Values from experiment

By experiment, one obtains for O2 (solid) a heat of fusion of 0.4187 kJ/mol.
By experiment, one obtains for Li2SO4 (β) a heat of fusion of 8.577 kJ/mol.
Measurements on H2O (ice, at 0 C) yield a heat of fusion of 6.027 kJ/mol.
By experiment, one obtains for Mo (Im-3m, bcc) a heat of fusion of 39.1 kJ/mol.
Measurements on TiBr4 (Pa-3, D1_1) yield a heat of fusion of 13.4 kJ/mol.
Measurements on B2H6 yield a heat of fusion of 4.47 kJ/mol.
Measurements on HgCl2 yield a heat of fusion of 18 kJ/mol.
By experiment, one obtains for YCl3 a heat of fusion of 31.5 kJ/mol.
Measurements on Pu yield a heat of fusion of 2.9 kJ/mol.
Measurements on ZrCl4 (polycrystal, uncertainty 12.6 kJ/mol, liquid unstable at 1 bar) yield a heat of fusion of 50.2 kJ/mol.
By experiment, one obtains for B (rhombohedral) a heat of fusion of 50 kJ/mol.
Measurements on Cd yield a heat of fusion of 5.774 kJ/mol.